Al0.4Ga0.6Sb has a 1.16 eV band gap. Au2Al is a metal (Eg = 0 eV).